Laboratory data

| composition | thermal conductivity [W/(m K)], lab-measured |
|---|---|
| ThO2 (sample density 9.1 g/cm3, 400 K) | 10.2 |
| TaC | 23 |
| AlN (ceramic, 200 W/mK grade) | 200 |
| Si3N4 (ceramic, hot isostatically pressed, 99-100% dense, contains sintering aids) | 22 |
| GaAs (300 K) | 52 |
| Y2O3 (ceramic, 121 K) | 36 |
| Ti4AlN2.9 (413 MAX phase, lattice part, electronic part subtracted via Wiedemann-Franz, 300 K) | 9 |
| SiC (hexagonal α, in the basal plane, 298 K) | 490 |